compound & method & standard entropy [J/(mol K)] \\
\hline
CaCrO4 (I41/amd, 298.15 K) & experiment & 134 \\
BaSO4 (orthorhombic) & experiment & 132 \\
Be (298 K) & experiment & 9.6 \\
P (white, 298.15 K) & experiment & 41.09 \\
Cu(IO3)2(H2O) (298.15 K) & experiment & 257 \\
CdSb & experiment & 92.88 \\
Ti (298 K) & experiment & 30.6 \\
Sn (gray tin, 298 K) & experiment & 44.14 \\
BaF2 (298 K) & experiment & 96.4 \\
Nb (Im-3m, bcc, 298.15 K) & experiment & 36.4 \\
CoS & experiment & 55 \\
Fe3O4 (298 K) & experiment & 145.3 \\
CaSiO3 (β, wollastonite, triclinic, 298 K) & experiment & 82 \\
Cu2O (Pn-3m, cuprite, 298 K) & experiment & 92.36 \\
BaSO4 (barite, 298 K) & experiment & 131.8 \\
(HBO2)3 (orthorhombic) & experiment & 150 \\
MgO (Fm-3m, periclase, assessed for consistency with phase equilibria, 298 K) & experiment & 26.95 \\
MnS (green) & experiment & 78.24 \\
K2CO3 (298 K) & experiment & 151 \\
CaSiO3 (α, 298 K) & experiment & 87.45 \\
CaCl2 (298 K) & experiment & 105 \\
Al2SiO5 (Pnnm, andalusite, 298 K) & experiment & 91.39 \\
C70 (fullerene-C70, 298 K) & experiment & 464 \\
K2Al2Si6O16 (298 K) & experiment & 439.3 \\